- CoFe2O4 (Fd-3m, powder, inverse spinel): magnetic anisotropy constant (measured) 0.25 MJ/m³
- Fe16N2 (α'', bulk material, approximate): magnetic anisotropy constant (measured) 1 MJ/m³
- CuFe2O4 (spinel, quenched): magnetic anisotropy constant (measured) -0.0063 MJ/m³
- Fe3O4 (K1): magnetic anisotropy constant (measured) -0.013 MJ/m³
- Fe0.5Ni0.5 (K1, 573 K): magnetic anisotropy constant (measured) 0.0018 MJ/m³
- GdCo5 (P6/mmm, CaCu5 type): magnetic anisotropy constant (measured) 4.02 MJ/m³
- CuFe2O4 (spinel): magnetic anisotropy constant (measured) -0.0063 MJ/m³
- Mn1.11Al0.89 (τ, tetragonal, metastable phase, 72 wt% Mn): magnetic anisotropy constant (measured) 1.3 MJ/m³
- Fe3O4 (magnetite): magnetic anisotropy constant (measured) -0.012 MJ/m³
- Y2Fe14B (effective K1, 298 K): magnetic anisotropy constant (measured) 1.1 MJ/m³
- Gd3Fe5O12 (Ia-3d, garnet, K1, 320 K): magnetic anisotropy constant (measured) -0.00041 MJ/m³
- Ga0.965Mn0.035As (film, zincblende, perpendicular versus in-plane anisotropy energy, easy axis in-plane, compressively strained film on GaAs(001), 5 K): magnetic anisotropy constant (measured) 0.0029 MJ/m³